Experimental results

compound & method & density [g/cm³] \\
\hline
NaCa2Mg5Si7AlO22F2 (fluor-edenite, monoclinic amphibole) & experiment & 3.077 \\
IrB1.35 & experiment & 14.704 \\
CsBr (Pm-3m, CsCl structure, 300 K) & experiment & 4.454 \\
Al (99% pure) & experiment & 2.7 \\
KH3(SeO3)2 (Pbcn, I, 298 K) & experiment & 3.08 \\
AgGaGeS4 (Fdd2, X-ray density) & experiment & 3.97 \\
Pt0.9Ir0.1 & experiment & 21.61 \\
Zn (293 K) & experiment & 7.14 \\
PbVTeO5F (orthorhombic, X-ray density) & experiment & 6.169 \\
Na2B4O7(H2O)10 (borax, 293 to 298 K) & experiment & 1.73 \\
Ca2Fe(OH)(PO4)2(H2O)1.5 (xanthoxenite) & experiment & 2.844 \\
Hg2P2Se6 (monoclinic, directly measured, not X-ray) & experiment & 6.05 \\